When Tl2S (rhombohedral) is measured, the unit cell is a = 12.2 Å, c = 18.2 Å.